Band gap
- AsPd5: 0 eV
- UPd2Al3: 0 eV